Laboratory data

| composition | refractive index, experimental |
|---|---|
| Y3Al5O12 (at 1064 nm, garnet, Nd-doped, about 1%) | 1.82 |
| Cu (at 190.7 nm, 298 K) | 0.96 |
| FePO4(H2O)2 (Pbca, at 589 nm, strengite, least principal value) | 1.707 |
| Ca3Si2O7 (at 589 nm, rankinite, greatest principal value) | 1.65 |
| SiO2 (amorphous, film, PECVD film, approximate) | 1.45 |
| TiO2 (P42/mnm, film, at 330 nm, rutile, polycrystalline film) | 3.95 |
| Mg3B2(OH)6(PO4)2(H2O)6 (at 589 nm, lueneburgite, New Mexico specimen, middle principal value) | 1.541 |
| SiO2 (at 589 nm, coesite-like, middle principal value) | 1.595 |
| PbCrO4 (at 589 nm, crocoite, least principal value) | 2.29 |
| Al2O3 (infrared optical material) | 1.76 |
| NH4Cl (at 589 nm, salammoniac) | 1.6426 |
| SiO2 (at 1064 nm, quartz, in the basal plane) | 1.534 |
| Al2O3 (amorphous, film, at 550 nm, electron beam evaporated, substrate at 300 C) | 1.63 |
| Si3N4 (amorphous, film, stoichiometric) | 2 |
| Na0.6Ca0.4Al1.4Si2.6O8 (at 589 nm, andesine, least principal value) | 1.549 |
| Al6Si2O13 (at 589 nm, 3/2 mullite, middle principal value) | 1.644 |
| NaAl3(PO4)2(OH)4 (at 589 nm, brazilianite, mean of highest and lowest indices) | 1.615 |
| Li2CO3 (C2/c, at 589 nm, zabuyelite, greatest principal value) | 1.574 |
| W (at 400 nm, 298 K) | 3.39 |
| Mg2Si (at 550 nm, approximate value) | 4 |
| SiO2 (amorphous, at 656.3 nm, fused silica, 293 K) | 1.457 |
| CsI (infrared) | 1.74 |
| AgGaS2 (at 5300 nm, along c) | 2.341 |
| NaAlSiO4 (at 589 nm, nepheline (hexagonal), along c) | 1.522 |
| CdS (uniaxial form, typical value, along c) | 2.511 |
| Fe2TeO6(H2O)3 (at 589 nm, cuzticite) | 2.06 |
| SrCO3 (at 589 nm, strontianite, greatest principal value) | 1.665 |
| BeAl2O4 (at 800 nm, alexandrite, Cr3+-doped laser crystal, along b) | 1.7436 |
| CsTiOAsO4 (at 660 nm, greatest principal value, 298 K) | 1.9519 |
| PbTe (at 30000 nm) | 3.4 |
| Ca3Al2(SiO4)3 (Ia-3d, at 589 nm, grossular, transparent green, Cr-bearing natural gem) | 1.738 |
| Mn3Al2(SiO4)3 (at 589 nm, spessartite garnet) | 1.811 |